Reported measurements

| composition | melting point [°C], lab-measured |
|---|---|
| ICl | 27.38 |
| SiO2 | 1730 |
| Sb (grey) | 630.6 |
| GeS2 | 840 |
| Hg (distorted fcc) | -39 |
| Pd3B2 (incongruent, approximate) | 1020 |
| NaNO3 (soda niter) | 306.2 |
| Hg2Cl2 | 525 |